formula, source, static permittivity
"ZnO (P63mc, wurtzite, clamped, in the basal plane)", measured, 8.15
"Ca3(PO4)2 (ceramic, β, microwave frequency)", measured, 9.7
"SiO2 (quartz, along c)", measured, 4.73
"Si3N4 (amorphous, film)", measured, 9
"EuTiTaO6 (Pnma, ceramic, aeschynite, at microwave frequency, approximate)", measured, 41.3
BiI3 (in the basal plane), measured, 54
"Hf0.45Zr0.55O2 (film, approximate, thin film, 1 kHz, oxygen vacancy content tuned near morphotropic phase boundary)", measured, 67
"NH4H2AsO4 (tetragonal, paraelectric, constant strain (clamped), along c)", measured, 13
"BiI3 (rhombohedral, in the basal plane)", measured, 54
"TeO2 (paratellurite, constant strain, in the basal plane)", measured, 22.7
"Ba4.8Sm8.8Ti18O54 (ceramic, microwave frequency)", measured, 83.49
"TlBr (Pm-3m, CsCl type)", measured, 29.8
"AgInTe2 (I-42d, chalcopyrite, along c)", measured, 7.68
"Ca0.65La0.35Ti0.65Ga0.35O3 (ceramic, microwave)", measured, 48
"Pb0.5Ca0.5Fe0.5Ta0.5O3 (ceramic, at microwave frequency)", measured, 84
TiO2 (typical value), measured, 100
"BN (at 100 Hz to 100 MHz, 283 K)", measured, 4.15
"Ca0.66La0.17Nd0.17Ti0.66Ga0.34O3 (ceramic, at 8 GHz)", measured, 44.1
"NH4H2PO4 (at 0.98 GHz, along c, 298 K)", measured, 15
"CoGa2O4 (Fd-3m, spinel, 0.2-9.2 GHz)", measured, 9.2
"SiO2 (quartz, in the basal plane, 298 K)", measured, 4.55
"SrF2 (500 Hz to 100 GHz, 300 K)", measured, 6.5
"LiNbO3 (at 0.5 kHz, along c)", measured, 29
"RbBr (Fm-3m, NaCl type)", measured, 4.7
"KH2PO4 (at 100 MHz, along c, 298 K)", measured, 20.2
"PbZr0.95Ti0.05O3 (ceramic, poled, at 1 kHz)", measured, 350
"Gd2(MoO4)3 (constant stress, along c)", measured, 10.2
"BaB2O4 (β, unclamped (constant stress), along c)", measured, 8.1
K0.475Na0.475Li0.05NbO3 (Bridgman grown), measured, 185
Pb0.8Sr0.2Nb2O6 (ceramic), measured, 440
"SiO2 (trigonal, in the basal plane)", measured, 4.5
"Al2O3 (R-3c, sapphire)", measured, 10.15